When BaTiO3 ([111]-poled, engineered domains, neutral walls, domain size 14 um, along [111]) is measured, the piezoelectric coefficient d33 is 289 pC/N.

When Bi0.86Sm0.14FeO3 (film, approximate, thin film at phase boundary) is measured, the piezoelectric coefficient d33 is 100 pC/N.

Researchers measured Bi0.44Na0.44Pb0.12TiO3 (ceramic) and found that its piezoelectric coefficient d33 is 106.6 pC/N.

When Ba0.856Ca0.144Ti0.9168Hf0.0832O3 (ceramic, rhombohedral-tetragonal phase boundary, 298 K) is measured, the piezoelectric coefficient d33 is 410 pC/N.